Experimental results

MnBr2 (R-3m, CdCl2 type) by measurement -> unit cell a = 3.872 Å, c = 18.85 Å
Bi2Sr2Ca2Cu3O10 (Bi-2223, oxygen content slightly off stoichiometric) by measurement -> unit cell c = 37.009 Å